Reported measurements

Researchers measured MgNH4PO4(H2O)6 (298 K) and found that its density is 1.71 g/cm³.
When Na3Mg(CO3)2Cl (northupite, measured specific gravity) is measured, the density is 2.38 g/cm³.
When ZnGeP2 (I-42d, chalcopyrite, 298 K) is measured, the density is 4.04 g/cm³.
When CaAl2Si2O8 (P6/mmm, dmisteinbergite) is measured, the density is 2.747 g/cm³.
Researchers measured Ag2S (acanthite, specific gravity of mineral) and found that its density is 7.22 g/cm³.
When SrZrO3 (cubic, theoretical density) is measured, the density is 5.48 g/cm³.
Researchers measured Pb (cubic close-packed) and found that its density is 11.3 g/cm³.
Researchers measured WTe2 (orthorhombic) and found that its density is 9.44 g/cm³.
When MnSeO4(H2O)2 (Pbca) is measured, the density is 3.037 g/cm³.
Researchers measured ZrSnTe (tetragonal, calculated from X-ray cell) and found that its density is 7.826 g/cm³.
Researchers measured Ti (polycrystal, commercially pure 99.5%, annealed, 298 K) and found that its density is 4.5 g/cm³.
Researchers measured Mn3Al2Si3O12 (garnet, X-ray density, 298 K) and found that its density is 4.19 g/cm³.
Researchers measured CdCr2S4 and found that its density is 4.23 g/cm³.
When PbTe is measured, the density is 8.14 g/cm³.
When PrH2.34 is measured, the density is 5.56 g/cm³.
Researchers measured Mn3B4 (orthorhombic, theoretical density from lattice) and found that its density is 5.98 g/cm³.